| compound | Debye temperature [K], measured |
|---|---|
| Ne (solid, from low-temperature heat capacity, calorimetric) | 75 |
| Li (from Bloch-Grüneisen function, resistivity) | 330 |
| TlBr (diffraction) | 95 |
| Ni (low-temperature limit, approximate) | 450 |
| CaO (elastic, 600 K) | 654 |
| CaF2 (Fm-3m, fluorite, Hill average of single-crystal constants, elastic, 298 K) | 508.8 |
| Ta (from the -2 moment of the phonon spectrum (Debye-Waller type)) | 235 |
| Sr (Fm-3m, fcc, calorimetric) | 140 |